Measured properties

- P (for coordination number 3, for P-P): bond length (experimental) 2.22 Å
- K2ZrF6 (for Zr-F): bond length (experimental) 2.18 Å
- CsH3(SeO4)2 (Se-OH bond, H2SeO4 unit, for Se-O): bond length (experimental) 1.686 Å
- As (As type, for As-As): bond length (experimental) 2.5 Å
- ErRh4B4 (P42/nmc, primitive tetragonal, for B-B): bond length (experimental) 1.83 Å
- Th(NO3)4(H2O)5 (to O(1') of one bidentate nitrate, for Th-O): bond length (experimental) 2.573 Å
- MnS (four-coordinate structure, for Mn-S): bond length (experimental) 2.43 Å
- Mg(OH)2 (CdI2 type, for Mg-O): bond length (experimental) 2.09 Å